As measured, HgI2 (yellow, 403 to 411 K) is found to have a volume thermal expansion coefficient of 235 10⁻⁶/K.

As measured, MgF2 (P42/mnm, rutile, 883 K) is found to have a volume thermal expansion coefficient of 57 10⁻⁶/K.

As measured, NaCl (300 K) is found to have a volume thermal expansion coefficient of 119 10⁻⁶/K.

As measured, Mg2SiO4 (Imma, powder, wadsleyite, anhydrous, mean up to 700 C) is found to have a volume thermal expansion coefficient of 34 10⁻⁶/K.